Values from experiment

As measured, Y (ideal, residual resistivity subtracted, 80 K) is found to have a resistivity of 11.2 μΩ cm. Y (P63/mmc, hcp, along c, 300 K) was studied experimentally, and its resistivity equals 34.6 μΩ cm. Ta (1773 K) was studied experimentally, and its resistivity equals 71 μΩ cm. As measured, PuC (cubic) is found to have a resistivity of 230 μΩ cm. Lu (298 K) was studied experimentally, and its resistivity equals 59 μΩ cm. TiC (face-centred cubic, 298 K) was studied experimentally, and its resistivity equals 68 μΩ cm. As measured, Ti (ideal part, residual resistivity subtracted, 77 K) is found to have a resistivity of 4 μΩ cm. Ta (film, β (tetragonal), typical value for sputter-deposited films) was studied experimentally, and its resistivity equals 170 μΩ cm.